Reported measurements

KTa0.6Nb0.4O3 (film, at 30 GHz, 300 nm film on R-plane sapphire) by measurement -> static permittivity 518
Sr2YbNbO6 (ceramic, microwave frequency) by measurement -> static permittivity 31
AlAs (F-43m, zincblende) by measurement -> static permittivity 10
Al2O3 (sapphire, lower of two directional values) by measurement -> static permittivity 9.4
BaBi2Nb2O9 (film, two-layered Aurivillius, at 100 kHz, pulsed laser ablated film, 298 K) by measurement -> static permittivity 214
KNbO3 (at 100 kHz, along c, 298 K) by measurement -> static permittivity 40
Ba2Ti9O20 (dielectric resonator, microwave frequency) by measurement -> static permittivity 35
BeO (approximate, microwave substrate) by measurement -> static permittivity 6.7
Si0.72C0.28 (amorphous, film, hydrogenated) by measurement -> static permittivity 7.3
KNbO3 (perovskite, orthorhombic mm2, along c) by measurement -> static permittivity 40
BaTiO3 (tetragonal, constant stress (unclamped), along a) by measurement -> static permittivity 2920
GaAs by measurement -> static permittivity 13
Al2O3 (ceramic, 99.5% Al2O3, at 1 kHz, 298 K) by measurement -> static permittivity 9.8
AlN by measurement -> static permittivity 9.5
TiO2 (P42/mnm, rutile, at 75 cm wavelength (400 MHz), in the basal plane) by measurement -> static permittivity 89
Ba2NaNb5O15 (unclamped, along b, 296 K) by measurement -> static permittivity 247